[measured] MgO (cubic, 1273 K): thermal conductivity = 6.75 W/(m K)
[measured] K8Al8Sn38 (Pm-3n, clathrate-I, 298 K): thermal conductivity = 1.2 W/(m K)
[measured] Si3N4 (ceramic, HIPed 1750 °C, 3.5 wt% Al2O3 additive, 298 K): thermal conductivity = 16 W/(m K)
[measured] ThO2 (approximate value, 1773 K): thermal conductivity = 2.4 W/(m K)
[measured] Gd (polycrystal, 150 K): thermal conductivity = 13 W/(m K)
[measured] SiO2 (amorphous, fused silica, 250 K): thermal conductivity = 1.28 W/(m K)
[measured] Mo2Ti2AlC3 (polycrystal, hot-pressed, 99% dense, 1273 K): thermal conductivity = 6.05 W/(m K)
[measured] NaAlSi2O6 (jadeite, 298 K): thermal conductivity = 5.611 W/(m K)
[measured] LiNO3 (solid phase): thermal conductivity = 1.35 W/(m K)
[measured] SiC (ceramic, pressureless sintered, 3.12 g/cm3, 293 K): thermal conductivity = 110 W/(m K)
[measured] LiSrGaF6 (Cr3+-doped laser crystal): thermal conductivity = 3.6 W/(m K)
[measured] SiO2 (quartz, in the basal plane, 373 K): thermal conductivity = 4.94 W/(m K)